Values from experiment

formula & method & bulk modulus [GPa] \\
\hline
PbTe (Fm-3m, altaite, 298 K) & experiment & 38.39 \\
Mg3Al2Si3O12 (Ia-3d, garnet, natural sample, K' fixed at 4, 300 K) & experiment & 179 \\
BaSnO3 (ceramic, cubic) & experiment & 146 \\
LiCl (isothermal) & experiment & 31.9 \\
CaFeSi2O6 (C2/c, hedenbergite, 298 K) & experiment & 117 \\
CaO (6-coordinate) & experiment & 116 \\
SiC (F-43m, B3, derived from elastic constants) & experiment & 211 \\
Mg(OH)2 (brucite) & experiment & 39.6 \\
Nb (isothermal, hydrostatic, Birch-Murnaghan fit with pressure derivative fixed at 4.08) & experiment & 171 \\
CsBr & experiment & 15.7 \\
Mg0.87Fe0.13SiO3 (Pnma, bridgmanite, Birch-Murnaghan fit, K0' = 4.16) & experiment & 243.8 \\
Ge (cubic, from single-crystal elastic constants, 73 K) & experiment & 76.8 \\
InSb (from single-crystal elastic constants, 300 K) & experiment & 46.5 \\
Mg1.8Fe0.2SiO4 (olivine, adiabatic, isotropic average, 1500 K) & experiment & 107.8 \\
PbF2 (PbCl2 type) & experiment & 66 \\
K (298 K) & experiment & 3.33 \\